Reported measurements

formula, source, density [g/cm³]
"GaN (P63mc, wurtzite, theoretical (fully dense))", experimental, 6.1
Na0.35Ca0.65Al1.65Si2.35O8 (labradorite), experimental, 2.7
"Na0.44Bi0.44Ba0.12TiO3 (P4mm, ceramic, tetragonal perovskite, X-ray density)", experimental, 5.87
GaAs (polycrystal), experimental, 5.326
Sr (298 K), experimental, 2.58
"BaF2 (laser host, lightly Yb-doped)", experimental, 4.83
HfSi, experimental, 10.27
TcSi, experimental, 7.848